Values from experiment

compound	bulk modulus (measured) [GPa]
TiO2 (P42/mnm, rutile, adiabatic, Hill average from single-crystal constants, 298 K)	213.71
Ge (powder, from equation-of-state fit)	77
Zr2SC	186
Ag (isothermal, 300 K)	99.6
Si (Fd-3m, diamond, adiabatic)	101
(Mg0.22Fe0.78)3Al2Si3O12 (garnet, adiabatic, 298 K)	177
Al2O3 (polycrystal, trigonal, 293 K)	251
Mn3O4 (powder, marokite type, isothermal, high-pressure phase, extrapolated to zero pressure, K' assumed 4)	166.6
MgCr2O4 (spinel)	189
CaCO3 (R-3c, calcite, Reuss value from measured single-crystal elastic constants, 298 K)	71.6
AgBr (Fm-3m, rock salt, adiabatic, from single-crystal elastic constants, 300 K)	40.5
Ar (solid, 77 K)	1.6
Mg65Cu25Tb10 (amorphous)	44.71
Sn (polycrystal, annealed, commercial purity)	52
KCl (298 K)	18
TiC (polycrystal, cubic, isotropic average from single-crystal data, 293 K)	242
Ag (cubic, 298 K)	101.2
TmSe0.32Te0.68 (isothermal)	37
Te (P3121, trigonal)	22
Nb2AlC	208
EuO (Fm-3m, halite, isothermal)	97
Ta	194
RuO2 (Pa-3, cubic Pa-3)	399
FeCO3 (R-3c, siderite)	123.7
Ta (polycrystal, 298 K)	211
Ne (solid, 13.5 K)	1.01
Mg0.4Fe1.6SiO4 (Fd-3m, ringwoodite (spinel), anhydrous, from compression, K' fixed at 4.8)	205
Pt (fcc)	278.3
Pb	37.8
MgO (Fm-3m, periclase, isotropic aggregate (VRH), 298 K)	163
N2 (Pa-3, α, low-temperature limit)	2.21